NdFeAsO (ZrCuSiAs type, Fe spin-density-wave ordering) | measured | Néel temperature 137 K
CeCoGe3 | measured | Néel temperature 21 K
Fe2O3 (α) | measured | Néel temperature 956 K
EuPdSn (Pnma, TiNiSi type) | measured | Néel temperature 13 K
FeSO4 (Cmcm, CrVO4 type) | measured | Néel temperature 21 K
V8O15 | measured | Néel temperature 6.1 K
LaMnO3 (small Mn4+ content, up to about 5%) | measured | Néel temperature 150 K
CePd2Si2 (I4/mmm, ThCr2Si2 type) | measured | Néel temperature 8.5 K